The conduction band of barium copper sulfur fluoride (BaCuSF) lies 3.2 eV above its valence band.

Lead tin tetrafluoride (PbSnF4) is a wide-gap material with a bandgap of 3.5 eV.